Take the band gap of LiInS₂ to be around 3.57 eV.

CeIn₃ has no band gap: it is a metal.